Measurements on Cu3Sm(SeO3)2O2Cl (Pmmn, powder, francisite) yield a Néel temperature of 34 K.

By experiment, one obtains for SrFe2As2 (simultaneous with structural transition) a Néel temperature of 220 K.

By experiment, one obtains for Li2IrO3 (β, noncollinear or incommensurate order) a Néel temperature of 38 K.

Measurements on Dy (bulk, helical antiferromagnet below) yield a Néel temperature of 178 K.

By experiment, one obtains for Yb2Cu2O5 (Pna21, polycrystal, Ho2Cu2O5 type, upper transition, Cu moment ordering; second feature at 8 K) a Néel temperature of 15 K.

By experiment, one obtains for RbMnF3 a Néel temperature of 82.6 K.

Measurements on GdRh2Si2 yield a Néel temperature of 107 K.

Measurements on SrMnO3 (4H, lower transition, three-dimensional order) yield a Néel temperature of 270 K.